{"formula": "Al4C3 (rhombohedral)", "source": "measured", "density [g/cm³]": 2.99}
{"formula": "KTiOAsO4", "source": "measured", "density [g/cm³]": 3.454}